Laboratory data

When Al2O3 (polycrystal, corundum, for Al) is measured, the activation energy of diffusion is 440 kJ/mol.
Researchers measured Fe (Im-3m, bcc, for N) and found that its activation energy of diffusion is 77 kJ/mol.
When V (Im-3m, bcc, for V, 1323 to 1823 K) is measured, the activation energy of diffusion is 331.9 kJ/mol.
Researchers measured Fe (for Mn, 1073 to 1173 K) and found that its activation energy of diffusion is 219.8 kJ/mol.
When Cu (Fm-3m, fcc, for O) is measured, the activation energy of diffusion is 67 kJ/mol.
When Al (dilute, for Al) is measured, the activation energy of diffusion is 128 kJ/mol.
When Ag0.935Cd0.065 (for Ag, 773 to 1173 K) is measured, the activation energy of diffusion is 178.4 kJ/mol.
When Zr (P63/mmc, α, above 923 K, for Co, in the basal plane) is measured, the activation energy of diffusion is 145.8 kJ/mol.